[experimental] MgSiO3 (perovskite, 300 K): unit cell = a = 4.78 Å